Task: give the experimental result for Zr (573 K).
Answer: Young's modulus 77 GPa

Task: give the experimental result for Y3Al5O12 (ceramic).
Answer: Young's modulus 300 GPa

Q: What Young's modulus has been measured for Co73Si15B12 (amorphous)?
A: 88.26 GPa.

Task: give the experimental result for C (Fd-3m, polycrystal, diamond, CVD diamond, binder-free).
Answer: Young's modulus 1180 GPa